Q: What Debye temperature has been measured for EuB6?
A: 735 K.

Task: give the experimental result for Ba24Al12Ge88 (type-IX clathrate, diffraction).
Answer: Debye temperature 339 K

Q: What Debye temperature has been measured for Hg2Cl2 (tetragonal, from Hill average velocities, elastic, 298 K)?
A: 109 K.

Task: give the experimental result for Y3Al5O12 (Ia-3d, garnet, from measured elastic constants, elastic).
Answer: Debye temperature 741 K

Task: give the experimental result for C (graphite, pyrolytic graphite, approximate high-temperature limit, calorimetric).
Answer: Debye temperature 1980 K

Q: What Debye temperature has been measured for La (β)?
A: 142 K.

Task: give the experimental result for W (resistivity).
Answer: Debye temperature 333 K

Task: give the experimental result for EuSe (Fm-3m, NaCl type, from X-ray Debye-Waller factors, diffraction).
Answer: Debye temperature 153 K

Q: What Debye temperature has been measured for MgO (mostly from very low temperature heat capacity, calorimetric)?
A: 890 K.

Q: What Debye temperature has been measured for Ba8Ga16Si30 (from framework atomic displacement parameters, diffraction)?
A: 416 K.

Task: give the experimental result for GaAs (F-43m, zincblende, calorimetric, 100 K).
Answer: Debye temperature 351 K

Task: give the experimental result for Ti0.5Nb0.5 (read from smoothed curve through measured data, calorimetric).
Answer: Debye temperature 236 K